The bandgap of ZrBe13 is 0 eV, as it is metallic. CrBe12 has no bandgap: it is a metal.